Values from experiment

Researchers measured Sb (enthalpy of atomization) and found that its cohesive energy is 254 kJ/mol.

Researchers measured Ga (sublimation enthalpy) and found that its cohesive energy is 273 kJ/mol.

When CdSe is measured, the cohesive energy is 484 kJ/mol.

Researchers measured Ba (atomisation enthalpy at 25 C, 298 K) and found that its cohesive energy is 177.8 kJ/mol.

Researchers measured K (enthalpy of atomisation at 298 K, 298 K) and found that its cohesive energy is 90 kJ/mol.

When Y (heat of sublimation at 25 C, 298 K) is measured, the cohesive energy is 424.9 kJ/mol.

Researchers measured Pr (enthalpy of formation of the gas at 298 K, 298 K) and found that its cohesive energy is 355.6 kJ/mol.

Researchers measured Sc (heat of sublimation at 25 C, 298 K) and found that its cohesive energy is 377.8 kJ/mol.

Researchers measured Hf (enthalpy of formation of gas at 298 K, 298.15 K) and found that its cohesive energy is 619.2 kJ/mol.

When Sr (enthalpy of sublimation or atomization) is measured, the cohesive energy is 163 kJ/mol.

When Rh (atomization enthalpy at 25 C, 298 K) is measured, the cohesive energy is 556 kJ/mol.

When Be is measured, the cohesive energy is 318 kJ/mol.

Researchers measured Mn (standard sublimation enthalpy, 298 K) and found that its cohesive energy is 283.3 kJ/mol.

When Mn (heat of atomization at 298 K, 298 K) is measured, the cohesive energy is 281 kJ/mol.

Researchers measured Ge (standard atomization enthalpy) and found that its cohesive energy is 377 kJ/mol.

Researchers measured C (Fd-3m, diamond) and found that its cohesive energy is 718 kJ/mol.

When Tl (atomisation enthalpy) is measured, the cohesive energy is 182 kJ/mol.

Researchers measured CuSO4 (standard enthalpy of atomisation at 298 K, 298 K) and found that its cohesive energy is 2385.2 kJ/mol.

When La (hcp, standard enthalpy of atomisation, 298 K) is measured, the cohesive energy is 431 kJ/mol.

Researchers measured Na (extrapolated to the melting point) and found that its cohesive energy is 101 kJ/mol.

Researchers measured Re (enthalpy of atomisation at 298 K, 298 K) and found that its cohesive energy is 775.7 kJ/mol.

Researchers measured Ni (enthalpy of atomization at 298.15 K, 298.15 K) and found that its cohesive energy is 429.7 kJ/mol.

When Ca (standard enthalpy of atomisation, 298 K) is measured, the cohesive energy is 177 kJ/mol.

When Ag (atomization enthalpy at 298 K, 298 K) is measured, the cohesive energy is 285 kJ/mol.